Experimental results

Task: give the experimental result for CdS (P63mc, greenockite, constant electric field, 298 K).
Answer: elastic constant C44 15.3 GPa

Q: What elastic constant C44 has been measured for RbI (240 K)?
A: 2.81 GPa.

Q: What elastic constant C44 has been measured for NH4LiSO4 (305.15 K)?
A: 15.38 GPa.

Task: give the experimental result for Si (Fd-3m, diamond).
Answer: elastic constant C44 79.51 GPa

Q: What elastic constant C44 has been measured for Ca3Cr2Si3O12 (Ia-3d, uvarovite, garnet, 298 K)?
A: 84 GPa.

Task: give the experimental result for Ag0.948Al0.052 (294 K).
Answer: elastic constant C44 47.13 GPa

Task: give the experimental result for CaCO3 (aragonite, 298 K).
Answer: elastic constant C44 41.32 GPa

Task: give the experimental result for KCl (cubic).
Answer: elastic constant C44 6.3 GPa

Task: give the experimental result for TiC (298 K).
Answer: elastic constant C44 178 GPa

Task: give the experimental result for MnF2 (200 K).
Answer: elastic constant C44 32.01 GPa

Task: give the experimental result for Mg3Al2Si3O12 (Ia-3d, pyrope, adiabatic, 298 K).
Answer: elastic constant C44 92 GPa

Q: What elastic constant C44 has been measured for FeS2 (Pa-3, pyrite)?
A: 107 GPa.

Q: What elastic constant C44 has been measured for Y3Al5O12 (cubic, 298 K)?
A: 113.7 GPa.

Q: What elastic constant C44 has been measured for Ag (Fm-3m, A1, adiabatic, 298 K)?
A: 46.1 GPa.

Task: give the experimental result for Al5.1Li3Cu (icosahedral quasicrystal, 298 K).
Answer: elastic constant C44 35 GPa

Task: give the experimental result for K (Im-3m, bcc, adiabatic, 295 K).
Answer: elastic constant C44 1.88 GPa

Task: give the experimental result for PbTe (cubic, 298 K).
Answer: elastic constant C44 13.22 GPa

Task: give the experimental result for KNbO3.
Answer: elastic constant C44 74.3 GPa

Q: What elastic constant C44 has been measured for Al (Fm-3m, fcc)?
A: 31.6 GPa.

Q: What elastic constant C44 has been measured for Co?
A: 75.5 GPa.

Q: What elastic constant C44 has been measured for BaF2 (Fm-3m, CaF2 type, 298 K)?
A: 25.4 GPa.

Task: give the experimental result for CaCO3 (R-3c, calcite, 298 K).
Answer: elastic constant C44 32.74 GPa

Task: give the experimental result for GaAs (F-43m, zincblende, adiabatic, 298 K).
Answer: elastic constant C44 59.52 GPa

Task: give the experimental result for TeO2 (paratellurite).
Answer: elastic constant C44 26.7 GPa